In the laboratory, PrBi3Ti3O12 (layer-structure oxide, ferroelectricity marked uncertain) shows a ferroelectric Curie temperature of 400 °C.

According to lab measurements, KNbO3 (perovskite, cubic-tetragonal transition, first order) has a ferroelectric Curie temperature of 435 °C.

According to lab measurements, Gd2(MoO4)3 has a ferroelectric Curie temperature of 163 °C.

According to lab measurements, HCl (solid) has a ferroelectric Curie temperature of -175 °C.

In the laboratory, Ba0.54Sr0.46Nb2O6 (on cooling, doped with 0.5 wt% La2O3) shows a ferroelectric Curie temperature of 94 °C.

In the laboratory, Ba0.995La0.005TiO3 (ceramic) shows a ferroelectric Curie temperature of 109 °C.

According to lab measurements, PbZr0.95Ti0.05O3 (film, ferroelectric-paraelectric transition, 350 nm sol-gel film) has a ferroelectric Curie temperature of 222 °C.

According to lab measurements, PbTiO3 (tetragonal, approximate, tetragonal to cubic) has a ferroelectric Curie temperature of 500 °C.

In the laboratory, NH4HSO4 shows a ferroelectric Curie temperature of -2.5 °C.

In the laboratory, Pb(Fe0.67W0.33)O3 shows a ferroelectric Curie temperature of -75 °C.

According to lab measurements, SrBi4Ti4O15 (Aurivillius bismuth-layered) has a ferroelectric Curie temperature of 521 °C.

According to lab measurements, K0.44Na0.52Li0.04Nb0.84Ta0.1Sb0.06O3 has a ferroelectric Curie temperature of 262 °C.

According to lab measurements, (NH4)2BeF4 has a ferroelectric Curie temperature of -93 °C.

According to lab measurements, NH4HSO4 (phase II-I transition; ferroelectric only down to -119 C) has a ferroelectric Curie temperature of -3 °C.

In the laboratory, BiFeO3 (ceramic, rhombohedral perovskite) shows a ferroelectric Curie temperature of 825 °C.

According to lab measurements, Na0.5K0.5NbO3 (ceramic, approximate) has a ferroelectric Curie temperature of 400 °C.

According to lab measurements, Li0.5Nb0.5Ti0.2O1.9 (Ti-doped stoichiometric LiNbO3) has a ferroelectric Curie temperature of 988 °C.

According to lab measurements, BaTiO3 (approximate; cubic m3m to tetragonal 4mm, bulk) has a ferroelectric Curie temperature of 120 °C.

According to lab measurements, LiNbO3 (R3c, LiNbO3 type) has a ferroelectric Curie temperature of 1200 °C.

In the laboratory, K0.5Bi4.5Ti4O15 (ceramic, Aurivillius, about 95% dense) shows a ferroelectric Curie temperature of 555 °C.

In the laboratory, NH4HSO4 (upper limit of ferroelectric range, lower limit -119 C) shows a ferroelectric Curie temperature of -3 °C.

In the laboratory, (KNbO3)0.145(LiNbO3)0.081(BaNb2O6)0.774 (TPTB (tungsten bronze type)) shows a ferroelectric Curie temperature of 466 °C.

According to lab measurements, (Pb(Mg0.3333Nb0.6667)O3)0.74(PbTiO3)0.26 has a ferroelectric Curie temperature of 125 °C.

According to lab measurements, SrBi2Nb1.8V0.2O9 (ceramic, layered perovskite, approximate value) has a ferroelectric Curie temperature of 430 °C.